Reported measurements

As measured, NaBr (300 K) is found to have an elastic constant C11 of 39.7 GPa. FeS2 (Pa-3, pyrite, 298 K) was studied experimentally, and its elastic constant C11 equals 361 GPa. Mg0.8Fe0.2SiO3 (orthorhombic pyroxene, 298 K) was studied experimentally, and its elastic constant C11 equals 231 GPa. As measured, NaI is found to have an elastic constant C11 of 30.35 GPa. As measured, W (cubic, 298 K) is found to have an elastic constant C11 of 500 GPa. As measured, BeO (bromellite) is found to have an elastic constant C11 of 460.6 GPa. As measured, Ni (Fm-3m, fcc, 298 K) is found to have an elastic constant C11 of 248.1 GPa. As measured, NH4Al(SO4)2(H2O)12 (alum) is found to have an elastic constant C11 of 25.2 GPa. FeS2 (pyrite, 298 K) was studied experimentally, and its elastic constant C11 equals 381.8 GPa. As measured, BP (F-43m, zincblende) is found to have an elastic constant C11 of 315 GPa. As measured, Al70Pd24Mn6 (icosahedral quasicrystal, 298 K) is found to have an elastic constant C11 of 220 GPa. Ni (adiabatic, 293 K) was studied experimentally, and its elastic constant C11 equals 246.5 GPa. As measured, EuO (Fm-3m, 78 K) is found to have an elastic constant C11 of 192 GPa. As measured, Cr (Im-3m, bcc, 298 K) is found to have an elastic constant C11 of 350 GPa. TiC (298 K) was studied experimentally, and its elastic constant C11 equals 500 GPa. As measured, Mg2SiO4 (forsterite, adiabatic, 298 K) is found to have an elastic constant C11 of 328 GPa.